{"formula": "Nd0.5Ca0.3Sr0.2MnO3", "source": "experimental", "Curie-Weiss temperature [K]": 197}
{"formula": "Dy (P63/mmc, hcp, paramagnetic Curie point)", "source": "experimental", "Curie-Weiss temperature [K]": 150}